Values from experiment

Task: give the experimental result for GaAs (F-43m, zincblende, for As).
Answer: activation energy of diffusion 3.2 eV

Q: What activation energy of diffusion has been measured for Bi2O3 (powder, in air, for Bi, 873 to 973 K)?
A: 0.9 eV.

Q: What activation energy of diffusion has been measured for Ge (interstitial diffusion, for He)?
A: 0.7 eV.

Task: give the experimental result for Fe (fcc, for N).
Answer: activation energy of diffusion 1.5018 eV

Q: What activation energy of diffusion has been measured for Si (neutral-defect contribution to intrinsic diffusivity, for B)?
A: 3.46 eV.

Q: What activation energy of diffusion has been measured for Te (for Se)?
A: 1.2402 eV.

Task: give the experimental result for Ti (Im-3m, β, above about 1200 C, for Ag).
Answer: activation energy of diffusion 1.8647 eV

Q: What activation energy of diffusion has been measured for KI (for Tl, 713 to 923 K)?
A: 1.17 eV.